Values from experiment

Na2S2O3(H2O)5 (II, 298 K) by measurement -> formation enthalpy -620.6 kcal/mol
C (diamond, relative to graphite, 298.16 K) by measurement -> formation enthalpy 0.45 kcal/mol
Fe2O3 (hematite, 298 K) by measurement -> formation enthalpy -196.31 kcal/mol
Fe(OH)3 (298 K) by measurement -> formation enthalpy -201.8 kcal/mol
Sr(ClO4)2(N2H4)2 by measurement -> formation enthalpy -183.23 kcal/mol
CuS (298 K) by measurement -> formation enthalpy -11.6 kcal/mol
WSi2 (298 K) by measurement -> formation enthalpy -22.2 kcal/mol
FeCl3(H2O)6 (298 K) by measurement -> formation enthalpy -531.5 kcal/mol